formula	defect level below the conduction band (experimental) [eV]
SiC (4H, 3- charge state, semi-insulating, tentative identification, for Si vacancy, 77 K)	1.15
Si (acceptor, from ln(en/T^2) vs 1/T, for Au)	0.54
Ge (diamond, donor, for Sb)	0.0096
Ge (acceptor, third of three acceptor levels, for Au)	0.04
Si (donor, interstitial Hf, doped in melt, for Hf)	0.4
SiC (P63mc, 4H, tentative assignment, n-type, irradiated, for divacancy)	0.96
Si (Fd-3m, diamond, donor, for Li)	0.033
GaP (F-43m, zincblende, shallow donor, Ga site, for Li)	0.061
GaP (F-43m, zincblende, shallow donor, Ga site, for Sn)	0.072
Si (acceptor, irradiated bulk Si, for C interstitial-C substitutional pair)	0.17
C (diamond, donor, ion-implanted at very low dose, conduction activation energy, for P)	0.62
Ge (acceptor, substitutional, 2-/3- transition, for Cu)	0.259
SiC (P63mc, film, 4H, Z1/2 center, n-type, for C vacancy)	0.63
SiC (4H, deep donor (+/0), approximate optical photoionization threshold, for W)	1.45
Si (for E-centre (vacancy-impurity atom complex))	0.45
GaAs (F-43m, zincblende, donor, for C)	0.0059